Reported measurements

Q: What unit cell has been measured for K4Al2Nb11O20.8F0.2 (I4/mmm, F content approximate)?
A: a = 8.79 Å, c = 12.64 Å.

Q: What unit cell has been measured for Bi2MnSr (I4/mmm, D023)?
A: a = 4.58 Å, c = 23.13 Å.

Task: give the experimental result for Ni3Sn (P63/mmc, DO19).
Answer: unit cell a = 5.29 Å, c = 4.24 Å

Q: What unit cell has been measured for NiSbS (ullmannite, natural mineral, Salchendorf, Siegen)?
A: a = 5.9 Å.

Q: What unit cell has been measured for Cs2NaVO4?
A: a = 8.4 Å, b = 6.25 Å, c = 6.15 Å.

Task: give the experimental result for Ba0.57Ge2.86Cr1.14O8 (hollandite, tetragonal).
Answer: unit cell a = 9.8 Å, c = 2.89 Å

Task: give the experimental result for CuCr2Se3Br.
Answer: unit cell a = 10.42 Å

Q: What unit cell has been measured for UO3 (α, orthorhombic)?
A: a = 6.84 Å, b = 43.45 Å, c = 4.12 Å.

Q: What unit cell has been measured for Cu(UO2)2(PO4)2(H2O)12 (I4/mmm, torbernite, water content not fixed, 8-12 H2O per formula)?
A: a = 7.06 Å.

Task: give the experimental result for Ba1.03Ce0.8Ho0.2O3 (ceramic, orthorhombic perovskite, oxygen content 3-α).
Answer: unit cell a = 8.76 Å, b = 6.2 Å, c = 6.2 Å

Q: What unit cell has been measured for Co (ε)?
A: a = 2.51 Å.

Task: give the experimental result for Re0.25W0.75O3 (cubic).
Answer: unit cell a = 3.76 Å